| compound | melting point [°C], experimental |
|---|---|
| PrB4 (tetragonal) | 2350 |
| Fe3O4 (Fd-3m, spinel, congruent) | 1594 |